Experimental results

By experiment, one obtains for CsMg0.99Co0.01Cl3 (fit below 160 K, for Co, along c) an effective paramagnetic moment of 6.45 μB.
Measurements on Fe (derived from Fe-V alloys, for Fe) yield an effective paramagnetic moment of 3.2 μB.
By experiment, one obtains for ErCo2B2 (for Er) an effective paramagnetic moment of 9.63 μB.
Measurements on FeF3 (high-spin Fe3+, temperature independent, for Fe) yield an effective paramagnetic moment of 5.93 μB.
By experiment, one obtains for NdRhIn5 (for Nd, along [100]) an effective paramagnetic moment of 3.54 μB.
By experiment, one obtains for ErSi (Cmcm, for Er) an effective paramagnetic moment of 9.38 μB.
By experiment, one obtains for NpC0.95 (for Np) an effective paramagnetic moment of 3.22 μB.
Measurements on YBa2Cu2.91Fe0.09O6.92 (tetragonal 1-2-3, for Fe) yield an effective paramagnetic moment of 4.7 μB.
By experiment, one obtains for TmNiSn (Pnma, TiNiSi type, for Tm) an effective paramagnetic moment of 7.65 μB.
By experiment, one obtains for NdCoSi2 (Cmcm, CeNiSi2 type, for Nd) an effective paramagnetic moment of 3 μB.
Measurements on HoAu2In (Fm-3m, L2_1 (Heusler), for Ho) yield an effective paramagnetic moment of 10.8 μB.
By experiment, one obtains for NdS1.40 (1e+21 carriers per cm³, for Nd) an effective paramagnetic moment of 3.46 μB.
Measurements on TbP (for Tb) yield an effective paramagnetic moment of 9.2 μB.
Measurements on Eu2Mg17 (P63/mmc, Th2Ni17 type, for Eu) yield an effective paramagnetic moment of 8 μB.
By experiment, one obtains for K2CaCo(NO2)6 (for Co) an effective paramagnetic moment of 1.9 μB.
Measurements on PrRh4Sb8Sn4 (Im-3, filled skutterudite, for Pr, 100 to 200 K) yield an effective paramagnetic moment of 3.86 μB.
By experiment, one obtains for KMnF3 (perovskite, for Mn) an effective paramagnetic moment of 5.94 μB.
By experiment, one obtains for Gd2S3 (γ, for Gd, 298 K) an effective paramagnetic moment of 8.07 μB.
Measurements on Nd2O3 (hexagonal, for Nd) yield an effective paramagnetic moment of 3.66 μB.
Measurements on VOCl2 (temperature-dependent moment, for V, 296 K) yield an effective paramagnetic moment of 1.4 μB.
By experiment, one obtains for CoS2 (Pa-3, pyrite, Curie-Weiss fit at high temperatures, for Co) an effective paramagnetic moment of 1.76 μB.
By experiment, one obtains for TcCl4 (for Tc, 298 K) an effective paramagnetic moment of 3.14 μB.
Measurements on Gd (Curie-Weiss fit above Curie temperature, for Gd) yield an effective paramagnetic moment of 7.98 μB.
Measurements on Mn(NO3)3 (from susceptibility at a single temperature, for Mn, 273 K) yield an effective paramagnetic moment of 4.4 μB.